CeOs₄P₁₂
Band gap: 0.3 eV

LaFe₄P₁₂
Band gap: 0 eV